| composition | formation enthalpy [kcal/mol], measured |
|---|---|
| SiO2 (crystalline, 298 K) | -217.7 |